Laboratory data

| composition | density [g/cm³], experimental |
|---|---|
| Re3B | 19.355 |
| Na4Mg3(PO4)2(P2O7) (Pna21, calculated from X-ray cell) | 2.847 |
| ZrSi2 (Cmcm, C49 orthorhombic) | 4.73 |
| Cd (initial density of shock samples) | 8.639 |
| Fe (Im-3m, α, from unit cell) | 7.873 |
| Ba(Ba0.5U0.5)O3 (perovskite-type) | 7.051 |
| VCl2 (P-3m1, CdI2 type, 293 K) | 3.09 |
| Cu (electrolytic tough pitch copper, 298 K) | 8.89 |
| RbClO4 | 3.01 |
| Be (grade I-220-H, 298 K) | 1.85 |
| NaFe3(OH)6(SO4)2 (natrojarosite) | 3.11 |
| BaCl2 (specific gravity) | 3.8 |